YbS has a 1.0 eV forbidden gap. The conduction band of MgYb₂S₄ lies about 2.5 eV above its valence band. YbC₆ is a metal (Eg = 0 eV). YbNiSn is a metal (Eg = 0 eV).